Reported measurements

Researchers measured Yb2(WO4)3 (Pbcn, orthorhombic, 473 to 1073 K) and found that its volume thermal expansion coefficient is -19 10⁻⁶/K.
When SiO2 (amorphous, vitreous silica) is measured, the volume thermal expansion coefficient is 1.1 10⁻⁶/K.